Values from experiment

According to lab measurements, LiTaO3 (trigonal (3m), in the basal plane) has a refractive index of 2.2.
In the laboratory, Ca2Fe5Si8O22(OH)2 (C2/m, at 589 nm, ferrotremolite, middle principal value) shows a refractive index of 1.7.
In the laboratory, Si (at 206.6 nm) shows a refractive index of 1.1.
According to lab measurements, Si (film, within transparency range) has a refractive index of 3.5.